## Ru (P63/mmc, hexagonal close packed)
Measured results
superconducting temperature: 0.47 K

## Ti0.98Rh0.02 (hexagonal)
Measured results
superconducting temperature: 1.7 K

## Bi2Sr2CaCu2O8 (zero-resistance temperature, oxygen content nominal)
Measured results
superconducting temperature: 85 K

## YBa2Cu3O6.9
Measured results
superconducting temperature: 92.5 K

## Mo3C2 (hexagonal)
Measured results
superconducting temperature: 8 K

## Bi2Sr2CaCu2O8 (Bi2212, onset, optimal doping, 0.22 hole per Cu)
Measured results
superconducting temperature: 94.4 K

## LaFePO (P4/nmm, ZrCuSiAs type, undoped)
Measured results
superconducting temperature: 4 K

## Mo3Ir (Pm-3n, A15)
Measured results
superconducting temperature: 8.1 K

## H0.12Ta0.88 (cubic bcc)
Measured results
superconducting temperature: 2.81 K

## (Mo0.6Ru0.4)76B24 (amorphous)
Measured results
superconducting temperature: 5.05 K

## LaMo6Se8
Measured results
superconducting temperature: 11.3 K

## Al0.131Cr0.088V0.781
Measured results
superconducting temperature: 1.46 K